Reported measurements

By experiment, one obtains for AlN a piezoelectric coefficient d15 of 3.6 pC/N.
Measurements on Pb(In0.5Nb0.5)0.24(Mg0.3333Nb0.6667)0.49Ti0.27O3 (perovskite, 3m, single-domain, [111]-poled, 298 K) yield a piezoelectric coefficient d15 of 2020 pC/N.
By experiment, one obtains for BaTiO3 (ceramic, perovskite, poled ceramic, sample I, 298 K) a piezoelectric coefficient d15 of 270 pC/N.
Measurements on Pb(Ti0.48Zr0.52)O3 (ceramic, tetragonal perovskite, poled ceramic) yield a piezoelectric coefficient d15 of 494 pC/N.
Measurements on PbTi0.48Zr0.52O3 (ceramic) yield a piezoelectric coefficient d15 of 494 pC/N.